Measured properties

Fe2O3 (powder, maghemite, B (octahedral) site, for Fe, 450 K) by measurement -> hyperfine field 465 kOe